Experimental results

As measured, Th (298 K) is found to have a heat capacity of 27.36 J/(mol K).